[lab-measured] Mo (film, deposited at 704 °C, grain size 85 um): microindentation hardness = 169 kgf/mm²
[lab-measured] Fe0.92Ge0.08 (α solid solution, heat treated at 1000 C): microindentation hardness = 215 kgf/mm²
[lab-measured] WC: microindentation hardness = 2050 kgf/mm²
[lab-measured] NiB: microindentation hardness = 1546 kgf/mm²
[lab-measured] ZrB2 (30 g load): microindentation hardness = 2252 kgf/mm²
[lab-measured] Cu86.3Al11.7Ti1.3Zr0.70 (polycrystal, solid solution, homogenized at 800 C and quenched): microindentation hardness = 260 kgf/mm²
[lab-measured] Mg2Pb: microindentation hardness = 140 kgf/mm²
[lab-measured] SnO2 (cassiterite, natural mineral, mean value): microindentation hardness = 1053 kgf/mm²
[lab-measured] SiO2 (β-quartz (low-temperature form)): microindentation hardness = 820 kgf/mm²
[lab-measured] CsI (Pm-3m, (100) face, CsCl type, bulk value): microindentation hardness = 12 kgf/mm²
[lab-measured] SiC: microindentation hardness = 3000 kgf/mm²
[lab-measured] Mo2B5 (load 50 g): microindentation hardness = 2350 kgf/mm²